Measured properties

As measured, Cu3(VO4)2 (P-1, at 470 nm, mcbirneyite) is found to have a reflectance of 18 %.
As measured, Ta (at 2000 nm) is found to have a reflectance of 90 %.
PtSb2 (Pa-3, at 580 nm, geversite) was studied experimentally, and its reflectance equals 58 %.
As measured, NiSb (P63/mmc, at 400 nm, breithauptite, R2 of anisotropic section) is found to have a reflectance of 51 %.
As measured, As (at 590 nm, ordinary ray, read from dispersion curve, natural mineral, in the basal plane) is found to have a reflectance of 45 %.
As measured, Bi (R-3m, at 400 nm, R1, lower of two polarisations) is found to have a reflectance of 61 %.
As measured, Ag3Hg (at 589 nm, luanheite, hexagonal, R2 of anisotropic section) is found to have a reflectance of 74 %.
As measured, InSb (F-43m, at 302 nm, zincblende) is found to have a reflectance of 58 %.
As measured, Cu2FeSnS4 (at 546 nm, stannite, natural mineral, Re' (apparent extraordinary ray)) is found to have a reflectance of 26 %.
As measured, LiNbO3 (at 1060 nm, one surface) is found to have a reflectance of 15 %.
Bi2S3 (Pnma, at 400 nm, bismuthinite, R1, lower of two polarisations) was studied experimentally, and its reflectance equals 40 %.
As measured, Pb9As4S15 (R3m, at 400 nm, gratonite, R1, polished section) is found to have a reflectance of 37 %.
As measured, Al (film, at 10000 nm, freshly evaporated mirror coating, normal incidence) is found to have a reflectance of 99 %.
Mo (film, at 560 nm, 298 K) was studied experimentally, and its reflectance equals 60 %.
CuFeS2 (I-42d, at 580 nm, chalcopyrite, R1, lower of two polarisations) was studied experimentally, and its reflectance equals 38 %.
MnSiO3 (at 589.3 nm, rhodonite) was studied experimentally, and its reflectance equals 7.1 %.
LaSb (film, at 1500 nm, vacuum deposited on glass at 773 K, 298 K) was studied experimentally, and its reflectance equals 25 %.
As measured, Al (film, at 190.7 nm, evaporated in ultrahigh vacuum, unoxidized, composite data, 298 K) is found to have a reflectance of 93 %.
Ge (at 590 nm, 300 K) was studied experimentally, and its reflectance equals 49 %.
As measured, UO2 (at 400 nm, uraninite, natural mineral, mean value, in air) is found to have a reflectance of 16 %.
As measured, W (at 476.9 nm) is found to have a reflectance of 48 %.
As measured, PbHgCu3BiSe5 (at 640 nm, petrovicite, R1, polished section) is found to have a reflectance of 45 %.
As measured, Na (at 665 nm) is found to have a reflectance of 98 %.
As measured, Ag2Te (at 540 nm, hessite, Rp, lower principal reflectance) is found to have a reflectance of 39 %.